compound	thermal conductivity (experimental) [W/(m K)]
Be (1200 K)	73
Tb (P63/mmc, α, hcp)	14
SiC (alpha, 300 K)	420
Ag (373 K)	419
BeO (P63mc, ceramic, zincite (wurtzite), hot-pressed, density 2.87 g/cm3, 1673 K)	15.5
Au	312.8
NH4Cl (polycrystal, solid, pressed at 8,000 atm, 273 K)	2.5
C (Fd-3m, film, diamond, 4 um thick CVD film, small grains, 298 K)	700